BaBr2 (298 K) was studied experimentally, and its standard entropy equals 146 J/(mol K).
As measured, Mn2O3 (298 K) is found to have a standard entropy of 110.15 J/(mol K).
As measured, Ba (298 K) is found to have a standard entropy of 63 J/(mol K).
As measured, HgCl2 (orthorhombic) is found to have a standard entropy of 146 J/(mol K).
As measured, Li2SO4 (298 K) is found to have a standard entropy of 113.9 J/(mol K).
Cr2Se3 (γ, heat capacity below 60 K taken from α phase, magnetic transition subtracted, 298.15 K) was studied experimentally, and its standard entropy equals 178 J/(mol K).
ZrSiO4 (298 K) was studied experimentally, and its standard entropy equals 84.9 J/(mol K).
C60 (fullerene-C60, 298 K) was studied experimentally, and its standard entropy equals 426 J/(mol K).
As measured, PbO2 (298 K) is found to have a standard entropy of 68.6 J/(mol K).
As measured, SnO2 (298 K) is found to have a standard entropy of 49.01 J/(mol K).
Fe2N (298 K) was studied experimentally, and its standard entropy equals 101.3 J/(mol K).
As measured, FeS (298 K) is found to have a standard entropy of 60.29 J/(mol K).